Reported measurements

Q: What band gap has been measured for LiCl (Fm-3m, rock salt, mostly low-temperature values)?
A: 9.4 eV.

Q: What band gap has been measured for Al0.52In0.48P (approximate, lattice matched to GaAs)?
A: 2.3 eV.

Q: What band gap has been measured for In2O3 (Ia-3, cubic (Tl2O3 type), approximate)?
A: 2.8 eV.

Q: What band gap has been measured for KF (Fm-3m, rock-salt, approximate)?
A: 11.0 eV.